According to lab measurements, Bi0.95Pr0.05FeO3 (ceramic, X-ray density, nominal composition, minor impurity phases present) has a density of 8.32 g/cm³.
According to lab measurements, HfSi2 has a density of 7.98 g/cm³.
In the laboratory, Ge0.2Na0.8Sb0.8Te1.8 (cubic, calculated from lattice parameters; quenched, metastable) shows a density of 5.36 g/cm³.
According to lab measurements, AgFeS2 (lenaite, tetragonal, from X-ray cell) has a density of 4.63 g/cm³.
According to lab measurements, Li5GeP3 (CaF2 type) has a density of 2.18 g/cm³.
In the laboratory, Sn2S3 (Pnma, ottemannite, calculated from X-ray cell) shows a density of 4.806 g/cm³.
According to lab measurements, Sc (hcp) has a density of 2.985 g/cm³.
In the laboratory, NaAlSi2O6(H2O) (analcite, cubic) shows a density of 2.26 g/cm³.